Se (enthalpy of atomization from standard state, 298 K) was studied experimentally, and its cohesive energy equals 227 kJ/mol.

As measured, Cd (sublimation enthalpy at 298.15 K, 298 K) is found to have a cohesive energy of 112 kJ/mol.

As measured, Mg (enthalpy of atomisation at 298 K, from standard state, 298 K) is found to have a cohesive energy of 146.4 kJ/mol.

Na was studied experimentally, and its cohesive energy equals 108.4 kJ/mol.

As measured, Sr (standard atomization enthalpy) is found to have a cohesive energy of 164 kJ/mol.

As measured, BaO (enthalpy of atomisation at 298.15 K, 298 K) is found to have a cohesive energy of 983 kJ/mol.

Ta (atomisation enthalpy at 298 K from standard-state element, 298 K) was studied experimentally, and its cohesive energy equals 782 kJ/mol.

La (atomisation enthalpy at 298 K, 298 K) was studied experimentally, and its cohesive energy equals 431 kJ/mol.

As measured, B (sublimation enthalpy at 298.15 K, 298 K) is found to have a cohesive energy of 555.6 kJ/mol.

Rb (standard enthalpy of atomisation) was studied experimentally, and its cohesive energy equals 86 kJ/mol.

As measured, K (enthalpy of atomization to monatomic gas at 298 K, 298 K) is found to have a cohesive energy of 88.9 kJ/mol.

As measured, Ir (sublimation enthalpy to atoms at 298 K, 298 K) is found to have a cohesive energy of 669 kJ/mol.

Ni (fcc, atomization enthalpy at 298 K, 298 K) was studied experimentally, and its cohesive energy equals 429.7 kJ/mol.

Zr (hcp, atomization enthalpy at 298.15 K, not 0 K, 298.15 K) was studied experimentally, and its cohesive energy equals 608.4 kJ/mol.

W (atomization enthalpy at 298 K, not 0 K, 298 K) was studied experimentally, and its cohesive energy equals 851 kJ/mol.

Po (enthalpy of atomisation) was studied experimentally, and its cohesive energy equals 146 kJ/mol.

As measured, Mn (standard atomisation enthalpy at 298 K, 298 K) is found to have a cohesive energy of 283 kJ/mol.

Mg (sublimation energy, rounded) was studied experimentally, and its cohesive energy equals 150 kJ/mol.

W (enthalpy of atomisation at 298 K, from standard state, 298 K) was studied experimentally, and its cohesive energy equals 849.8 kJ/mol.

Ho (atomisation enthalpy at 298.15 K, 298 K) was studied experimentally, and its cohesive energy equals 300.8 kJ/mol.

Tc (heat of atomization) was studied experimentally, and its cohesive energy equals 678 kJ/mol.

U (heat of atomisation) was studied experimentally, and its cohesive energy equals 531 kJ/mol.

As measured, Co (P63/mmc, hcp, sublimation enthalpy at 298 K, 298 K) is found to have a cohesive energy of 424.7 kJ/mol.

Hf (enthalpy of atomization at room temperature, 298 K) was studied experimentally, and its cohesive energy equals 621 kJ/mol.

As measured, Yb (atomisation enthalpy at 298 K, 298 K) is found to have a cohesive energy of 152.3 kJ/mol.

As measured, Ag (fcc, sublimation enthalpy) is found to have a cohesive energy of 285 kJ/mol.

As measured, Pa (standard enthalpy of atomisation) is found to have a cohesive energy of 606.7 kJ/mol.

Ti (standard atomisation enthalpy) was studied experimentally, and its cohesive energy equals 469 kJ/mol.

As measured, Re (atomization enthalpy at 25 C, 298 K) is found to have a cohesive energy of 774 kJ/mol.

Mn (sublimation enthalpy at 298 K, 298 K) was studied experimentally, and its cohesive energy equals 281 kJ/mol.

Th (enthalpy of atomization at 298.15 K, 298.15 K) was studied experimentally, and its cohesive energy equals 598.3 kJ/mol.

As measured, Ta (standard enthalpy of atomization, 298 K) is found to have a cohesive energy of 782 kJ/mol.